Experimental results

Measurements on Cu2MnGeS4 (reported as congruent) yield a melting point of 994 °C.

Measurements on Pt0.912Pd0.088 (liquidus, 5 wt% Pd) yield a melting point of 1765 °C.

By experiment, one obtains for Zn (freezing point) a melting point of 419.5 °C.

By experiment, one obtains for Se (crystalline form, not the metallic form) a melting point of 144 °C.